Measured properties

compound, source, exciton binding energy [eV]
"CdS (lowest energy excitons, approximate)", experimental, 0.028
"RbI (from Wannier series, n=1 and 2 lines)", experimental, 0.5
"SiC (F-43m, 3C, 2 K)", experimental, 0.027
"Cu2O (yellow series Rydberg from n = 2 to 6 lines; n = 1 level lies deeper, 4.2 K)", experimental, 0.097